Values from experiment

SmSI (SmSI type, monoclinic, B2/m setting) by measurement -> unit cell a = 7.86 Å, b = 11.23 Å, c = 4.53 Å
Ti3AlCN (powder, MAX phase) by measurement -> unit cell c = 18.41 Å
MgCo2O4 (Fd-3m, spinel) by measurement -> unit cell a = 8.11 Å
VSi2 (hexagonal) by measurement -> unit cell a = 4.571 Å, c = 6.372 Å
Y6FeGe2S14 (hexagonal) by measurement -> unit cell c = 5.776 Å
Nd2PbSe4 (α, cubic) by measurement -> unit cell a = 8.968 Å
Cd(OH)Cl (P63mc, Cd(OH)Cl type (C27)) by measurement -> unit cell a = 3.66 Å
Ti2O3 (R-3c, corundum) by measurement -> unit cell a = 5.155 Å, c = 13.61 Å
Ni75Al21V4 (Pm-3m, L1_2, homogenized and aged, 293 K) by measurement -> unit cell a = 3.567 Å
Fe (δ, bcc, high-temperature phase) by measurement -> unit cell a = 2.936 Å
ErAlO3 (orthorhombic, metastable phase) by measurement -> unit cell a = 5.16 Å, b = 5.327 Å, c = 7.354 Å
Ir2La (Fd-3m, C15 Cu2Mg type) by measurement -> unit cell a = 7.686 Å
Al2Cu (I4/mcm, Fe2B type) by measurement -> unit cell a = 6.04 Å, c = 4.86 Å
UO2 (Fm-3m, fluorite) by measurement -> unit cell a = 5.467 Å
HgBa2Ca2Cu3O8 (P4/mmm, Hg-1223) by measurement -> unit cell a = 3.86 Å, c = 15.7 Å
Ba2SiO4 (orthorhombic) by measurement -> unit cell a = 5.811 Å